Experimental results

| formula | static permittivity, measured |
|---|---|
| Si (wafer substrate) | 11.9 |
| KI (at 1 kHz, 293 K) | 5.1 |
| SiO2 (listed separately from SiO2 glass) | 4.5 |
| Bi6Zn2Nb4O21 (ceramic, at microwave frequency, Nb may be partly substituted by V) | 76 |
| La2S3 (I-43d, γ, Th3P4-defect structure) | 17.2 |
| Si3N4 (ceramic, at 1 MHz) | 8.1 |
| K0.8Na0.2NbO3 (orthorhombic, unclamped, poled along [001]C, multidomain, in the basal plane, 298 K) | 390 |
| Al2O3 (amorphous, film, nominal AlxOy, solution-processed with deep UV at 150 °C) | 9 |